| compound | Schottky barrier for electrons [meV], measured |
|---|---|
| GaAs ((110) face, 1e+17 carriers per cm³, n-type, metal deposited as clusters on Xe buffer layer, about 35 A coverage, approximate metal-independent value, with Au) | 320 |
| Si ((100) face, interface modified by sulfur implantation after silicidation and drive-in anneal; small Pt addition to NiSi, with NiSi) | 3.4 |
| MoTe2 (exfoliated channel, flat-band condition, with Ni) | 100 |
| MoS2 (with Sc) | 30 |